Experimental results

Q: What transition pressure has been measured for TmSe0.32Te0.68 (semiconducting, to metallic state, continuous valence transition)?
A: 1.5 GPa.

Task: give the experimental result for HoH3 (hcp, to fcc).
Answer: transition pressure 7.8 GPa

Task: give the experimental result for Si (Fd-3m, diamond, to body-centered tetragonal beta-Sn, approximate).
Answer: transition pressure 11 GPa

Q: What transition pressure has been measured for Sr (kink in shock Hugoniot, second-order electronic transition, not structural, shock-heated)?
A: 33 GPa.

Task: give the experimental result for Rb (Im-3m, bcc, to fcc).
Answer: transition pressure 7 GPa

Task: give the experimental result for ZnTe (F-43m, zinc blende, to first high-pressure phase, not rock salt).
Answer: transition pressure 8.5 GPa

Q: What transition pressure has been measured for Ni23.75Co23.75Fe23.75Cr23.75Pd5 (Fm-3m, fcc, to hcp, onset on compression, sluggish)?
A: 21 GPa.

Task: give the experimental result for KAlSi2O6 (leucite, tetragonal, to triclinic structure, natural sample, hydrostatic).
Answer: transition pressure 2.4 GPa

Q: What transition pressure has been measured for AgNO3 (I-II phase boundary, 391.9 K)?
A: 0.49 GPa.

Q: What transition pressure has been measured for Y (hR9, to hP4)?
A: 25 GPa.

Task: give the experimental result for GaPO4 (powder, II (high-pressure, from low-cristobalite), to high-pressure phase III, approximate, no pressure medium).
Answer: transition pressure 7 GPa

Task: give the experimental result for Cs (to Cs-VI, 300 K).
Answer: transition pressure 72 GPa

Q: What transition pressure has been measured for CaCO3 (CaCO3-I, to CaCO3-II, 298 K)?
A: 1.7 GPa.

Task: give the experimental result for HgSe (F-43m, zincblende, to cinnabar).
Answer: transition pressure 0.95 GPa

Q: What transition pressure has been measured for Pb5Ge3O11 (to amorphous, irreversible, metastable amorphization)?
A: 15 GPa.

Task: give the experimental result for PbO2 (P42/mnm, rutile, to CaF2 type, coordination 6 to 8).
Answer: transition pressure 7 GPa